Measured properties

formula	electronic permittivity (experimental)
RbBr (Fm-3m, rock salt)	2.4
SiO2 (α, along c)	2.383
BN (hexagonal, pyrolytic, in the basal plane, 298 K)	4.95
InP (optical value extrapolated to zero energy)	9.52
PbTe (8e+18 carriers per cm³, p-type, 77 K)	35.4
AgInTe2 (along [111], 300 K)	6.38
CeB6 (imperfect single crystal; bound-electron part)	8.26
Hg0.8Cd0.2Te (F-43m, zincblende, 300 K)	13
HfS2 (P-3m1, CdI2 type, in the basal plane, 298 K)	6.2
SiC (6H, along c, 300 K)	6.742
CuGaTe2 (I-42d, chalcopyrite, from refractive index squared)	8
KF (Fm-3m, rock-salt)	1.8
KAl3Si3O10(OH)2 (muscovite, at optical frequencies, along b)	2.55
SrTiO3 (from n squared)	6.2
PbTiO3	6.25
GaAs (F-43m, zincblende, undoped, high-resistivity, 298 K)	10.9